Measured properties

Measurements on La0.85Sr0.15Ga0.9Mg0.1O2.875 (for O) yield an activation energy of ionic conduction of 0.98 eV.
Measurements on (ZrO2)0.92(Y2O3)0.08 (ceramic, grain conductivity, from sigma*T, migration enthalpy, for O, 923 to 1273 K) yield an activation energy of ionic conduction of 0.78 eV.